In2O3 (bcc, to rhombohedral, onset from lattice constant change, bulk) by measurement -> transition pressure 25.24 GPa
KNO3 (II, to IV, 273.2 K) by measurement -> transition pressure 0.261 GPa
AgNO3 (I-II phase boundary, 330 K) by measurement -> transition pressure 0.88 GPa
SiC (ceramic, approximate, shock-induced, 6H and 3C samples, to high-pressure phase considered NaCl-type) by measurement -> transition pressure 110 GPa
CsMnO4 (II, to III, 473 K) by measurement -> transition pressure 3.67 GPa
SmS (electronic collapse, black to golden) by measurement -> transition pressure 0.65 GPa
PbS (to metallic state) by measurement -> transition pressure 18 GPa
BaWO4 (I41/a, scheelite, to monoclinic fergusonite structure, 298 K) by measurement -> transition pressure 7.1 GPa
MgZrF6 (cubic, to octahedrally tilted structure) by measurement -> transition pressure 0.37 GPa
ZnSe (to high-pressure phase, 298 K) by measurement -> transition pressure 13.7 GPa
NH4HSO4 (III, to phase II, 430 K) by measurement -> transition pressure 0.3923 GPa
Ba (phases not named) by measurement -> transition pressure 5.5 GPa
GaAs (GaAs-II, to orthorhombic GaAs-III (reported as Imm2), on loading) by measurement -> transition pressure 24 GPa
Ca (oC8, to oP4, 298 K) by measurement -> transition pressure 158 GPa
CaCO3 (calcite (CaCO3-I), to CaCO3-II, on compression, 298 K) by measurement -> transition pressure 1.6 GPa
Am (Fm-3m, ccp, to low-symmetry phase III) by measurement -> transition pressure 10 GPa